When MnF2 (P42/mnm, rutile) is measured, the elastic constant C13 is 71 GPa. Researchers measured NH3SO3 (orthorhombic, 293 K) and found that its elastic constant C13 is 15 GPa. When H2O (hexagonal ice) is measured, the elastic constant C13 is 5.6 GPa. When NH4H2PO4 (293 K) is measured, the elastic constant C13 is 19 GPa. Researchers measured In (tetragonal, 293 K) and found that its elastic constant C13 is 40 GPa. When Gd (hexagonal, 298 K) is measured, the elastic constant C13 is 21 GPa. Researchers measured Ca5(PO4)3F (P63/m, fluorapatite) and found that its elastic constant C13 is 58 GPa. Researchers measured SiC (hexagonal) and found that its elastic constant C13 is 60 GPa. When U (α, adiabatic, 298 K) is measured, the elastic constant C13 is 22 GPa. When Sn (tetragonal, 298 K) is measured, the elastic constant C13 is 39 GPa. Researchers measured Al5SiO9.5 (mullite, 298 K) and found that its elastic constant C13 is 100 GPa. Researchers measured C (graphite (hexagonal)) and found that its elastic constant C13 is 15 GPa.